By experiment, one obtains for (Fe0.05Ni0.95)21Sn2B6 (Fm-3m, polycrystal, τ, site 1, as cast, nominal composition, for Fe) a quadrupole splitting of 0.14 mm/s.
Measurements on Fe2O3 (amorphous, film, thick film, for Fe) yield a quadrupole splitting of 1.01 mm/s.
By experiment, one obtains for SnSe (for Sn, 80 K) a quadrupole splitting of 0.6 mm/s.
By experiment, one obtains for Fe2Si2O6 (ferrosilite, Fe2+ at M1 site, for Fe, 298 K) a quadrupole splitting of 2.48 mm/s.
Measurements on RbFeF3 (powder, site I, stress-free, for Fe, 42 K) yield a quadrupole splitting of 2.82 mm/s.
Measurements on (Ca0.98Na0.03)(Mg0.68Al0.16Fe0.10Ti0.04)(Si1.77Al0.23)O6 (C2/c, powder, diopside, Fe2+, average of distribution, for Fe, 225 K) yield a quadrupole splitting of 2.18 mm/s.
By experiment, one obtains for Cu0.5Co0.5Fe1.99Sm0.01O4 (Fd-3m, powder, spinel, B site, magnetically split sextet, for Fe, 298 K) a quadrupole splitting of 0.1388 mm/s.
By experiment, one obtains for Fe3(PO4)2(H2O)8 (vivianite, Fe2+ at M1; second natural sample, partly oxidised, for Fe, 298 K) a quadrupole splitting of 2.47 mm/s.
By experiment, one obtains for CuFe2S3 (orthorhombic (cubanite), tetrahedral Fe2.5+, magnetically split spectrum, for Fe, 298 K) a quadrupole splitting of 1.2 mm/s.
By experiment, one obtains for Fe2Si2O6 (Pbca, orthoferrosilite, M1 site, for Fe, 77 K) a quadrupole splitting of 3.18 mm/s.
Measurements on Ba2FeS3 (for Fe, 300 K) yield a quadrupole splitting of 2.56 mm/s.
By experiment, one obtains for Cs2Np(NO3)6 (for Np, 4.2 K) a quadrupole splitting of 3.3 mm/s.
Measurements on NpB2C (R-3m, polycrystal, ThB2C type, 3a site, average of three fitted components, for Np, 120 K) yield a quadrupole splitting of 33.2 mm/s.
Measurements on Fe5Zn21 (F-43m, gamma-1, site B, nominal composition, for Fe) yield a quadrupole splitting of 0.555 mm/s.
Measurements on Na2MgFeF7 (powder, for Fe, 298 K) yield a quadrupole splitting of 0.49 mm/s.
By experiment, one obtains for Be3Al2Si6O18 (P6/mcc, powder, beryl (emerald), dilute Fe2+ impurity at Be site, natural Bahia emerald, for Fe, 77 K) a quadrupole splitting of 1.77 mm/s.
Measurements on Fe(OH)2 (P-3m1, CdI2 type, paramagnetic state, for Fe, 90 K) yield a quadrupole splitting of 3 mm/s.
By experiment, one obtains for TbMn6Sn5.4Ga0.6 (Sn-2e site, moments along c, for Sn, 12 K) a quadrupole splitting of 0.14 mm/s.
By experiment, one obtains for FeTe2 (for Te, 86 K) a quadrupole splitting of 4.5 mm/s.
By experiment, one obtains for LaFe4B4 (R1+eFe4B4 tetragonal (eta phase), approximate formula, slight rare-earth excess, for Fe, 300 K) a quadrupole splitting of 0.632 mm/s.
Measurements on Zr3Fe (metastable, unknown structure, site FeI, for Fe, 298 K) yield a quadrupole splitting of 0.64 mm/s.
By experiment, one obtains for Y2Fe14B (8j2 site, for Fe, 298 K) a quadrupole splitting of 0.59 mm/s.
By experiment, one obtains for FeTa2O6 (tapiolite, octahedral Fe2+, for Fe, 298 K) a quadrupole splitting of 3.15 mm/s.
By experiment, one obtains for Fe2O3 (R-3c, hematite (α), magnetically split sextet, printed negative, for Fe, 297 K) a quadrupole splitting of 0.2 mm/s.
By experiment, one obtains for (Fe0.76Mg0.18Mn0.05)3Al2Si3O12 (almandine garnet, Fe2+, natural sample, for Fe) a quadrupole splitting of 3.51 mm/s.
Measurements on (Y0.85Ca0.15)(SrBa)Cu2.49Fe0.01(BO3)0.50O5.50 (P4/mmm, polycrystal, species A, fourfold planar Cu(1) site, for Fe, 298 K) yield a quadrupole splitting of 2.1 mm/s.
By experiment, one obtains for K0.9Na0.1Al1.7Fe0.2Mg0.1AlSi3O10(OH)2 (mica, octahedral Fe3+, 87% of area, for Fe, 298 K) a quadrupole splitting of 0.86 mm/s.
Measurements on Sr0.7Nd0.3Fe10.7Co0.3O19 (P63/mmc, powder, magnetoplumbite, 2a site, nominal Fe-deficient composition, for Fe, 298 K) yield a quadrupole splitting of 0.05 mm/s.
By experiment, one obtains for CaLaBaCu2.94Fe0.06O7 (P4/mmm, doublet E, Fe clusters in Cu(1) sites, for Fe, 298 K) a quadrupole splitting of 0.65 mm/s.
By experiment, one obtains for Mg1.678Fe0.273Mn0.016Ca0.021Ti0.001Cr0.018Si1.982Al0.012O6 (orthopyroxene, Fe2+ at M1 site, for Fe, 300 K) a quadrupole splitting of 2.26 mm/s.
By experiment, one obtains for Ir(NH3)5(NCS)(ClO4)2 (for Ir) a quadrupole splitting of 0.31 mm/s.
By experiment, one obtains for FeCl2(H2O)4 (for Fe, 298 K) a quadrupole splitting of 3.01 mm/s.